Measured properties

composition, source, thermal conductivity [W/(m K)]
"Zn (commercially pure metal, 293 K)", measured, 120
"SiO2 (quartz, soil mineral component)", measured, 8.8
"SiC (ceramic, pressureless sintered, 0% open porosity, 373 K)", measured, 75
"SiC (ceramic, solid-state sintered with B4C additive, approximate, 298 K)", measured, 120
"U (polycrystal, γ, approximate, 1173 K)", measured, 54.4
Zn (283 K), measured, 114.5
Mg(NO3)2(H2O)6 (nucleated commercial product), measured, 0.87
"TiN (typical recommended value, 1273 K)", measured, 26
"Ti (commercial purity, 773 K)", measured, 18
SiC (298 K), measured, 251
"Co (polycrystal, 80 K)", measured, 190
"Na (Im-3m, bcc, 293.15 K)", measured, 132.3
"UO2 (0% porosity, 373 K)", measured, 10.5
CaO (100 K), measured, 109
"K8Al8Sn38 (Pm-3n, clathrate-I, 298 K)", measured, 1.2
Ge (873 K), measured, 17